Measured properties

Ba (atomization enthalpy at 298 K, not 0 K, 298 K) was studied experimentally, and its cohesive energy equals 179.1 kJ/mol.
As measured, Li (Im-3m, bcc, atomisation enthalpy at 298 K, 298 K) is found to have a cohesive energy of 160.8 kJ/mol.
Hf (enthalpy of atomization at 298 K, 298 K) was studied experimentally, and its cohesive energy equals 619.2 kJ/mol.
FeCl3 (atomisation enthalpy at 298 K, 298.15 K) was studied experimentally, and its cohesive energy equals 1180.8 kJ/mol.